Measured properties

## V2O3 (R-3c, corundum, V pair across shared octahedral face, for V-V, along c, 298 K)
Measured results
bond length: 2.7 Å

## Cs11O3Rb (Pmn21, mean, Cs coordinated by one O, for Cs-O)
Measured results
bond length: 2.66 Å